Laboratory data

## PCl5 (triple point)
Measured results
melting point: 167 °C

## PuGa6 (ξ, incongruent)
Measured results
melting point: 315 °C